formula, source, transition pressure [GPa]
"C (film, trilayer graphene, to h-diamane (sp3), exfoliated three-layer film, on compression, 298 K)", measured, 28.1
"HI (molecular solid, insulator to molecular conductor)", measured, 45
"KCN (II, to III, 423 K)", measured, 2.13
"Tm (R-3m, Sm-type, to dhcp)", measured, 32
"CaMg0.6Fe0.4(CO3)2 (P-1, dolomite II, to dolomite III (triclinic P-1, Z = 8))", measured, 36
"FePO4 (P3121, berlinite, approximate, static compression, to orthorhombic Cmcm and disordered phase)", measured, 3
"Sn (I41/amd, tI4 (beta-Sn), to tI2 (Pa type), 298 K)", measured, 9.4
Tm (to hR9), measured, 9
"Rb2S (Pnma, anticottunite, to Ni2In type)", measured, 2.6
"CdS (ZnS type, to NaCl or NiAs type (coordination 4 to 6))", measured, 2.6
"KCl (Fm-3m, NaCl type, to CsCl type, under shock compression, along [100])", measured, 2.5
"GaAs (F-43m, zincblende, to orthorhombic GaAs-II)", measured, 17.2
"Li (to oC40, 300 K)", measured, 67
"Y (Y-IV, La type hP4, to Y-V, Pr type hR24, 298 K)", measured, 50
"S (orthorhombic, to triclinic structure, 298 K)", measured, 5.3
"K (to K-IIIb, 300 K)", measured, 31
"AlSb (ZnS type, to NaCl or NiAs type, coordination 4 to 6)", measured, 5.3
"As (amorphous, to crystalline, 298 K)", measured, 1.8
"GeO2 (powder, α-quartz type, to amorphous, under shock loading (non-hydrostatic), approximate onset)", measured, 7
"SiO2 (quartz, to amorphous, under shock loading)", measured, 36
"PbO (orthorhombically distorted litharge, to massicot structure, 298 K)", measured, 2.5
"PbTiO3 (tetragonal (I), to cubic; alcohol pressure medium)", measured, 12
"Ce (α″ monoclinic cm(2), to ε (tetragonal ct(2)), 298 K)", measured, 12.2
"Ce (mC4-Ce, to body-centred tetragonal tI2)", measured, 12.2
"Pb (Fm-3m, fcc, to hcp, on compression, 298 K)", measured, 13.7
"Si (Fd-3m, Si-I, diamond, to Si-II (β-Sn type))", measured, 10.3
"Zr (P63/mmc, polycrystal, alpha (hcp), to omega, shock loading, high purity (<50 ppm O))", measured, 7.1
"Ga (I4/mmm, Ga-III (tI2-In type), to fcc Ga-IV, 298 K)", measured, 120
"InN (P63mc, wurtzite, to rock-salt, on uploading)", measured, 10
"Si (Fd-3m, diamond cubic, to metallic beta-Sn (Si-II), on loading, approximate)", measured, 11
"Sn (I41/amd, β (Sn II), to Sn III, ct(8), on compression, 298 K)", measured, 9.2
"Si (I41/amd, Si-II (β-tin), to rhombohedral R8, on pressure decrease)", measured, 10.1